Reported measurements

In the laboratory, Cs0.65Pb3.65Bi11.35Se21 (monoclinic, calculated from the cell) shows a density of 7.394 g/cm³. In the laboratory, CaB2O4 (Pccn, calciborite, X-ray density) shows a density of 2.87 g/cm³. According to lab measurements, Pb5(PO4)3Cl (P63/m, pyromorphite, natural mineral) has a density of 7.04 g/cm³. According to lab measurements, NaCa2(SiO3)3H (pectolite, printed as specific gravity) has a density of 2.9 g/cm³. In the laboratory, Sm4GaSbS9 (orthorhombic, calculated from X-ray cell) shows a density of 5.317 g/cm³. In the laboratory, HfNiSn (F-43m, powder, AgAsMg type) shows a density of 10.5 g/cm³. In the laboratory, C (Fd-3m, diamond, from X-ray lattice constant) shows a density of 3.5152 g/cm³. According to lab measurements, MgAl2(PO4)2(OH)2 (P21/c, lazulite) has a density of 3.08 g/cm³. In the laboratory, CaSO4(H2O)0.5 (α-hemihydrate) shows a density of 2.757 g/cm³. According to lab measurements, KCN has a density of 1.56 g/cm³. In the laboratory, Ti2O3 (R-3c, corundum type, 298 K) shows a density of 4.58 g/cm³. In the laboratory, Np (α) shows a density of 20.487 g/cm³.